- CaF2 (for F): Frenkel pair formation energy (measured) 2.8 eV
- CdTe (F-43m, zincblende, for Cd): Frenkel pair formation energy (measured) 1.04 eV
- CaF2 (Fm-3m, fluorite, for F): Frenkel pair formation energy (measured) 2.7 eV
- CaF2 (anion Frenkel formation enthalpy at constant pressure, for F): Frenkel pair formation energy (measured) 2.71 eV